Experiment gives NbB2 (300 K) a resistivity of 32 μΩ cm.
Experiment gives Ag (800 K) a resistivity of 4.9 μΩ cm.
Experiment gives Pt0.915W0.085 (nominal 8% W, taken as weight percent, 293 K) a resistivity of 68 μΩ cm.
Experiment gives TmRh1.3Sn4 (phase II or III, not distinguished, 300 K) a resistivity of 286 μΩ cm.
Experiment gives Cd (printed as conductivity, 273 K) a resistivity of 6.7 μΩ cm.
Experiment gives W3Si (293 K) a resistivity of 93 μΩ cm.
Experiments find that CrB2 (293 K) has a resistivity of 84 μΩ cm.
Experiments find that Pt0.823Ru0.177 (nominal composition, converted from wt%) has a resistivity of 43 μΩ cm.
Experiments find that Ti (approximate, 298 K) has a resistivity of 40 μΩ cm.
Experiment gives K (ideal, residual resistivity subtracted, 80 K) a resistivity of 1.4 μΩ cm.
Experiments find that Fe3O4 (Fd-3m, spinel, electrical conductivity, approximate, above Verwey transition, 298 K) has a resistivity of 4000 μΩ cm.
Experiments find that Al (99.992% Al (AA 1199)) has a resistivity of 2.7 μΩ cm.
Experiment gives U (α, along b, 273 K) a resistivity of 24 μΩ cm.
Experiment gives Pu (β, high-temperature phase, true measurement temperature unclear) a resistivity of 110 μΩ cm.
Experiment gives Rb (electrical conductivity, 273 K) a resistivity of 12 μΩ cm.
Experiments find that Fe (α, heading says room temperature, text says near 0 C) has a resistivity of 8.7 μΩ cm.
Experiment gives Pu (Fm-3m, δ, fcc, high-temperature phase) a resistivity of 103 μΩ cm.
Experiments find that Ag0.98Mn0.02 (approximate, 77 K) has a resistivity of 4.6 μΩ cm.
Experiments find that Al0.945Mg0.055 (alloy, composition converted from wt%, 300 K) has a resistivity of 5.4 μΩ cm.
Experiment gives Pt0.761Ru0.239 (formula converted from nominal weight percent) a resistivity of 46 μΩ cm.
Experiments find that Pd (pure, annealed, 293 K) has a resistivity of 11 μΩ cm.
Experiment gives Dy (293 K) a resistivity of 90 μΩ cm.
Experiment gives La5Si3 (293 K) a resistivity of 365 μΩ cm.
Experiments find that Cr (1273 K) has a resistivity of 66 μΩ cm.
Experiments find that Ag0.798Pd0.202 (80 wt% Ag, 350 K) has a resistivity of 10 μΩ cm.
Experiment gives NiTi (55-Nitinol, near-equiatomic, 1173 K) a resistivity of 132 μΩ cm.
Experiments find that Zn (at normal temperature, along a) has a resistivity of 5.8 μΩ cm.
Experiment gives Zn (P63/mmc, hcp, electrical conductivity, 300 K) a resistivity of 5.9 μΩ cm.
Experiments find that Cu0.946Ni0.054 (350 K) has a resistivity of 8.2 μΩ cm.
Experiment gives Ag (ideally pure element, intrinsic part, 200 K) a resistivity of 1 μΩ cm.
Experiment gives ZrN (conductivity, 298 K) a resistivity of 14 μΩ cm.
Experiments find that ZrN (ceramic) has a resistivity of 20 μΩ cm.